Experimental results

Q: What Schottky barrier for electrons has been measured for Si ((111) face, intimate contact on vacuum-cleaved surface, with Cu)?
A: 0.62 eV.

Task: give the experimental result for Si (n-type; average where reported values spread, with Pd, 300 K).
Answer: Schottky barrier for electrons 0.8 eV

Q: What Schottky barrier for electrons has been measured for Si (as-deposited amorphous metal film, with Ir58Ta42)?
A: 0.83 eV.

Q: What Schottky barrier for electrons has been measured for GaN (film, 3e+16 carriers per cm³, homoepitaxial, ideality factor 1.05, with Ni)?
A: 0.75 eV.

Task: give the experimental result for GaAs ((100) face, n-type, Si-doped, etched, unirradiated reference diode, with Au).
Answer: Schottky barrier for electrons 0.95 eV

Q: What Schottky barrier for electrons has been measured for CdS (n-type, with Pd, 300 K)?
A: 0.53 eV.

Task: give the experimental result for SiO2 (amorphous, film, with Au).
Answer: Schottky barrier for electrons 4.05 eV

Q: What Schottky barrier for electrons has been measured for SiC (P63mc, (0001) face, 6H, n-type, annealed at 300 C, with Cu)?
A: 1.36 eV.

Q: What Schottky barrier for electrons has been measured for SiC (P63mc, (0001) face, 4H, n-type, extrapolated to ideality factor 1, with Pd, 298 K)?
A: 1.63 eV.

Q: What Schottky barrier for electrons has been measured for GaAs (vacuum-cleaved surface, with Cu, 298 K)?
A: 0.82 eV.

Q: What Schottky barrier for electrons has been measured for ZnS (with Pt, 300 K)?
A: 1.84 eV.

Q: What Schottky barrier for electrons has been measured for Si (n-type Si, with Au)?
A: 0.8 eV.